composition	heat of fusion (experimental) [kJ/mol]
Zn	7.12
WO3	73
SiS2	20.9
SbBr3	15
F2 (cubic)	0.51
B2H6	4.44
PF5	11.3
Be	7.9
Sb2O3	55
Sb	19.876
RbF (cubic)	23
Ca(PO3)2	56.97
Nd	7.14
H2O (ice)	6.003
Sn	7.071
B2O3	22.01
N2H4 (monoclinic)	12.66
Pb2SiO4	51
Cu (Fm-3m, fcc)	13.1
PbO (yellow)	27.489
Tm (P63/mmc, hcp)	16.84
BaI2	28.5
In (tetragonal)	3.28
GaCl3	10.9